Values from experiment

Task: give the experimental result for AlO(OH) (at 589 nm, diaspore, single value for anisotropic crystal).
Answer: refractive index 1.72